Experimental results

As measured, Zr (P63/mmc, α, hcp) is found to have a cohesive energy of 6.32 eV per atom.

As measured, Mg (hcp, heat of sublimation at 25 C, 298 K) is found to have a cohesive energy of 1.5177 eV per atom.

Zn (corrected to 0 K, 0 K) was studied experimentally, and its cohesive energy equals 1.35 eV per atom.

As measured, Hg (α, rhombohedral) is found to have a cohesive energy of 0.67 eV per atom.

As measured, Cl (solid, heat of atomization of the solid at its melting point) is found to have a cohesive energy of 1.4 eV per atom.

As measured, O (solid, at 298.15 K or the melting point, whichever is lower) is found to have a cohesive energy of 2.6 eV per atom.

Ge (sublimation energy) was studied experimentally, and its cohesive energy equals 3.88 eV per atom.

CuInSe2 (heat of atomization) was studied experimentally, and its cohesive energy equals 3.239 eV per atom.

As measured, La2S3 is found to have a cohesive energy of 6.04 eV per atom.

Ba (0 K) was studied experimentally, and its cohesive energy equals 1.9 eV per atom.

As measured, Mo (bcc, sublimation enthalpy, 298 K) is found to have a cohesive energy of 6.85 eV per atom.

ThS2 was studied experimentally, and its cohesive energy equals 6.15 eV per atom.

Sn was studied experimentally, and its cohesive energy equals 3.13 eV per atom.

As measured, Li (sublimation energy at 0 K, 0 K) is found to have a cohesive energy of 1.56 eV per atom.

As measured, K is found to have a cohesive energy of 0.92 eV per atom.

As measured, Mg (heat of vaporisation to atoms) is found to have a cohesive energy of 1.52 eV per atom.

As measured, TiO2 (atomization enthalpy at 298 K, from measured heats, 298 K) is found to have a cohesive energy of 6.59 eV per atom.

As measured, VCl3 is found to have a cohesive energy of 3.76 eV per atom.

As measured, Sr is found to have a cohesive energy of 1.73 eV per atom.

Mn (heat of sublimation at 298 K, 298 K) was studied experimentally, and its cohesive energy equals 2.92 eV per atom.

C (Fd-3m, diamond) was studied experimentally, and its cohesive energy equals 7.2 eV per atom.

As measured, Si (Fd-3m, diamond) is found to have a cohesive energy of 4.7 eV per atom.

As measured, Fe3O4 (cubic, atomization enthalpy at 298 K, 298 K) is found to have a cohesive energy of 4.97 eV per atom.

ZnS was studied experimentally, and its cohesive energy equals 3.16 eV per atom.